Experimental results

compound, source, stacking-fault energy [J/m²]
Th, measured, 0.12
"Ni3V (I4/mmm, DO_22, intrinsic stacking fault (ISF), analysed as cubic, 298 K)", measured, 0.026